Values from experiment

As by measurement -> heat capacity 24.4 J/(mol K)